Na2Ba6Si46
Bandgap: 0 eV

silicon dioxide (SiO2)
Bandgap: 9.0 eV